Reported measurements

Cd | measured | superconducting temperature 0.5195 K
Nb3Ga (Pm-3n, A15) | measured | superconducting temperature 21 K
TlCa2Ba2Cu3O9 (zero resistivity) | measured | superconducting temperature 110 K
La1.85Sr0.15CuO4 (approximate, optimal doping) | measured | superconducting temperature 35 K
Zn | measured | superconducting temperature 0.9 K
Sn (β, white) | measured | superconducting temperature 3.722 K
Al (Fm-3m, α-Al, fcc) | measured | superconducting temperature 1.2 K
Ga (film, depends on film formation temperature) | measured | superconducting temperature 8.4 K
Tl2Ba2CuO6 (I4/mmm, highest Tc, O6+delta) | measured | superconducting temperature 92 K
La1.8Sr0.2CuO4 (ceramic, approximate value, sintered sample) | measured | superconducting temperature 32 K
In3.4Mo15Se19 | measured | superconducting temperature 1.8 K
YBa2Cu3O7 (film, zero resistance, onset 96 K, as-sputtered c-axis film, oxygen deficient (7-δ, δ unknown)) | measured | superconducting temperature 72 K
GaV3.34 (Pm-3n, A15) | measured | superconducting temperature 13 K
PrOs4Sb12 (cubic) | measured | superconducting temperature 1.85 K
BaPb0.8Bi0.2O3 | measured | superconducting temperature 7 K
YBa2(Cu0.97Ni0.03)4O8 (ceramic, 124 phase, resistive onset, nominal composition) | measured | superconducting temperature 65 K
Tl2Ca2Ba2Cu3O10 (2223, onset, as-grown flux crystal, slow-cooled) | measured | superconducting temperature 118 K
Bi2Sr2CuO6 (Bi-2201, approximate) | measured | superconducting temperature 10 K
Nb3Ge (Pm-3n, A15, crystalline) | measured | superconducting temperature 21.8 K
YBa2Cu3O6.8 | measured | superconducting temperature 82 K
TaC (face-centred cubic) | measured | superconducting temperature 9.2 K
YBa2Cu3O7 (slightly oxygen deficient, O7-delta) | measured | superconducting temperature 93 K
Nb0.65W0.35 | measured | superconducting temperature 1.5 K
Ir3Y (R-3m, Be3Nb type) | measured | superconducting temperature 3.5 K
V3Si0.1Ga0.9 (Pm-3n, Cr3Si type) | measured | superconducting temperature 10.6 K
YBa2Cu4O8 (orthorhombic, maximum reported Tc) | measured | superconducting temperature 80 K
Zr2Ir | measured | superconducting temperature 7.3 K
Ga (orthorhombic) | measured | superconducting temperature 1.091 K
Nb20Mo30Ru30Rh10Pd10 (hexagonal) | measured | superconducting temperature 6.1 K
GdO0.88F0.12FeAs (polycrystal) | measured | superconducting temperature 53 K
HgBa2Ca3Cu4O10 (Hg1234) | measured | superconducting temperature 123 K
YBa2Cu2.7Al0.3O6.99 (tetragonal 1-2-3, onset) | measured | superconducting temperature 73 K